Experiment gives CaO (Fm-3m, lime, adiabatic, 298 K) a bulk modulus of 112 GPa. Experiments find that Gd2O3 (Ia-3, cubic C-type, Birch-Murnaghan fit with free pressure derivative 13.9, uncertainty 21 GPa) has a bulk modulus of 118 GPa.